Measured properties

LiTi2O4 (spinel, approximate) by measurement -> superconducting temperature 13 K